{"formula": "CuCl (constant strain (clamped))", "source": "lab-measured", "static permittivity": 8.3}
{"formula": "(Ni0.3333Ta0.6667)0.4Ti0.6O2 (ceramic, at microwave frequency)", "source": "lab-measured", "static permittivity": 66.4}
{"formula": "KAl3Si3O10(OH)2 (muscovite, clear ruby mica, 298 K)", "source": "lab-measured", "static permittivity": 7.3}
{"formula": "Li0.5Sm0.5TiO3 (ceramic, at microwave frequencies)", "source": "lab-measured", "static permittivity": 52}
{"formula": "SrTiO3 (Pm-3m, cubic perovskite)", "source": "lab-measured", "static permittivity": 300}
{"formula": "Ba8Li2Ta6O24 (polycrystal, 8H, 298 K)", "source": "lab-measured", "static permittivity": 28}
{"formula": "Sr5NbTa3O15 (ceramic, at 5.14 GHz)", "source": "lab-measured", "static permittivity": 36.2}
{"formula": "Al2SiO4F2 (topaz, colourless, along a)", "source": "lab-measured", "static permittivity": 6.25}
{"formula": "As4Se3Te3 (amorphous)", "source": "lab-measured", "static permittivity": 17.7}
{"formula": "Ba0.4Na0.2NbO3 (mm2, clamped, along c)", "source": "lab-measured", "static permittivity": 30}
{"formula": "LiNbO3 (trigonal (3m), along c)", "source": "lab-measured", "static permittivity": 32}
{"formula": "SiO2 (amorphous, fused silica, at 60 Hz)", "source": "lab-measured", "static permittivity": 3.7}
{"formula": "Ba2NaNb5O15 (orthorhombic, unclamped, along c)", "source": "lab-measured", "static permittivity": 51}
{"formula": "NaNO2 (orthorhombic, along c, 298 K)", "source": "lab-measured", "static permittivity": 5}
{"formula": "Ta2O5 (film, crystalline film in metal-insulator-metal capacitor)", "source": "lab-measured", "static permittivity": 50}
{"formula": "Sr3Ti2O7 (ceramic, at 2.5 GHz)", "source": "lab-measured", "static permittivity": 57.9}
{"formula": "Al2O3 (alumina, not sapphire; 50 Hz to 1 MHz, 293 to 373 K)", "source": "lab-measured", "static permittivity": 8.5}
{"formula": "BaTiO3 (film, very fine-grained MOD film, constant from -15 to 160 C, 298 K)", "source": "lab-measured", "static permittivity": 200}
{"formula": "MgO (from infrared oscillator fit, 1950 K)", "source": "lab-measured", "static permittivity": 11.19}
{"formula": "Mg0.95Zn0.05TiO3 (ceramic, microwave dielectric ceramic)", "source": "lab-measured", "static permittivity": 17.1}
{"formula": "Al6Si2O13 (Pbam, mullite)", "source": "lab-measured", "static permittivity": 6.7}
{"formula": "MgO (at 8 GHz, 80 K)", "source": "lab-measured", "static permittivity": 9.8}
{"formula": "Si (at high frequency)", "source": "lab-measured", "static permittivity": 11.9}
{"formula": "PbTi0.07Zr0.93O3 (298 K)", "source": "lab-measured", "static permittivity": 300}
{"formula": "Sr0.2Ca0.8TiO3 (ceramic, at microwave frequency)", "source": "lab-measured", "static permittivity": 181}
{"formula": "Ta2O5 (amorphous, film, at 0.1-50 kHz, anodized)", "source": "lab-measured", "static permittivity": 25}
{"formula": "Ge (labelled high frequency)", "source": "lab-measured", "static permittivity": 16}
{"formula": "LiNbO3 (in the basal plane, 300 K)", "source": "lab-measured", "static permittivity": 75}
{"formula": "TlBr (1 kHz to 10 MHz, 298 K)", "source": "lab-measured", "static permittivity": 30.3}
{"formula": "TiO2 (P42/mnm, rutile, natural mineral, high frequency, along c)", "source": "lab-measured", "static permittivity": 173}
{"formula": "SnTe (Fm-3m, rock-salt, 300 K)", "source": "lab-measured", "static permittivity": 1200}
{"formula": "SiO2 (amorphous, fused silica, microwave frequency)", "source": "lab-measured", "static permittivity": 3.8}